Values from experiment

Measurements on Li2SO4(H2O) yield a piezoelectric coefficient d21 of -3.6 pC/N.
Measurements on Li2SO4(H2O) (monoclinic) yield a piezoelectric coefficient d21 of -3.6 pC/N.
Measurements on BiB3O6 (converse effect, axis 2 along monoclinic unique axis) yield a piezoelectric coefficient d21 of 15.6 pC/N.